| Material | Band gap (eV) |
|---|---|
| InF₃ | 8.2 |
| CdF₂ | 8.0 |